GdBaCo2O5 (layered double perovskite, tracer diffusion, for O, 848 K) | lab-measured | diffusion coefficient 4.8e-10 cm²/s
Fe0.97V0.03 (γ, chemical diffusion, for V, 1474 K) | lab-measured | diffusion coefficient 3.2e-11 cm²/s
U (polycrystal, β, mean of two values, for Fe, 1033 K) | lab-measured | diffusion coefficient 2.6e-08 cm²/s
ZrO2 (monoclinic, oxygen tracer self-diffusion, independent of oxygen pressure, for O, 1263 K) | lab-measured | diffusion coefficient 1.8e-12 cm²/s
Ge (lattice diffusion, for Ga, 986 K) | lab-measured | diffusion coefficient 1.66e-15 cm²/s
Al2O3 (for Na, 1841 K) | lab-measured | diffusion coefficient 2.29e-11 cm²/s
Si (for Si, 1680 K) | lab-measured | diffusion coefficient 5.5e-12 cm²/s
Si (for B, 1373 K) | lab-measured | diffusion coefficient 2e-13 cm²/s
Pb (self-diffusion, for Pb, 595.6 K) | lab-measured | diffusion coefficient 4.09e-10 cm²/s
Pu (chemical diffusion, 0.56 at.% Mg, for Mg, 693 K) | lab-measured | diffusion coefficient 3.5e-11 cm²/s
Ag0.87Pd0.13 (partial (intrinsic) coefficient in chemical gradient, for Pd, 1048 K) | lab-measured | diffusion coefficient 3.77e-11 cm²/s
CuI (α, for Cu, 834 K) | lab-measured | diffusion coefficient 3.5e-05 cm²/s
Al2O3 (sapphire, for Fe, 1473 K) | lab-measured | diffusion coefficient 2.54e-14 cm²/s
Cu0.991In0.009 (intrinsic diffusion coefficient, for In, 1089 K) | lab-measured | diffusion coefficient 8.85e-10 cm²/s
Nb (α, host containing H at H/Nb = 0.03, for H, 393 K) | lab-measured | diffusion coefficient 1.9e-05 cm²/s
La0.65Sr0.35MnO3 (oxygen tracer diffusion, for O, 1173 K) | lab-measured | diffusion coefficient 4e-14 cm²/s
In (for In, 428.65 K) | lab-measured | diffusion coefficient 9.91e-10 cm²/s
La2NiO4 (K2NiF4 type, tracer diffusion, 0.2 bar O2, oxygen-excess, for O, 973 K) | lab-measured | diffusion coefficient 3e-08 cm²/s
Mg (chemical diffusion, 0.01 at.% Pu, for Pu, 807 K) | lab-measured | diffusion coefficient 1.3e-09 cm²/s
LiNbO3 (out-diffusion, from index profile, for Li2O, along c, 1373 K) | lab-measured | diffusion coefficient 1.5e-09 cm²/s
AgBr (0-0.1 mol% dopant, for Cu, 623 K) | lab-measured | diffusion coefficient 1.5e-06 cm²/s
Si (for Si, 1429 K) | lab-measured | diffusion coefficient 1e-14 cm²/s
La0.8Sr0.2MnO3 (tracer diffusion coefficient D*, for O, 1073 K) | lab-measured | diffusion coefficient 4e-15 cm²/s
Ta (polycrystal, read from a graph, for Co, 2330 K) | lab-measured | diffusion coefficient 8e-09 cm²/s
Fe (α, for C, 1173 K) | lab-measured | diffusion coefficient 3.6e-06 cm²/s
NaCl (for Cl, 973 K) | lab-measured | diffusion coefficient 7e-10 cm²/s
Ag (chemical diffusion, 15.49 at.% Zn alloy, for Zn, 1123 K) | lab-measured | diffusion coefficient 2.3e-08 cm²/s
Si (intrinsic, inert Ar anneal, for B, 1273 K) | lab-measured | diffusion coefficient 1.28e-14 cm²/s
Sn (for Sn, in the basal plane, 443 K) | lab-measured | diffusion coefficient 4.43e-12 cm²/s
Zr (α, for Fe, 973 K) | lab-measured | diffusion coefficient 3.7e-08 cm²/s
Cr0.09Ti0.91 (β, intrinsic diffusion coefficient in alloy, for Ti, 1258 K) | lab-measured | diffusion coefficient 2.8e-09 cm²/s
Cu2O (Cu2-xO at 0.85 of melting temperature, for O, 1288 K) | lab-measured | diffusion coefficient 1.8e-09 cm²/s